[measured] CaCO3 (CaCO3-III, to CaCO3-VI, on compression, 298 K): transition pressure = 16.8 GPa
[measured] TiO2 (Pbcn, columbite (alpha-PbO2 type), to baddeleyite type, on compression, 20-30 um starting grains): transition pressure = 20 GPa
[measured] Hg (α (rhombohedral), to beta-Hg (body-centred tetragonal)): transition pressure = 3 GPa
[measured] ZrSiO4 (I41/amd, zircon, to reidite, on compression, impure metamorphic zircon, 298 K): transition pressure = 23 GPa
[measured] Zn0.84Be0.16Se (semiconductor to metallic phase, increasing pressure): transition pressure = 21.1 GPa
[measured] Bi (first of three resistance-jump transitions): transition pressure = 2.5 GPa
[measured] KCl (Fm-3m, rock-salt, to CsCl structure, approximate): transition pressure = 1.9613 GPa
[measured] Ca (Fm-3m, α (fcc, Cu type), to β, bcc W type): transition pressure = 19.5 GPa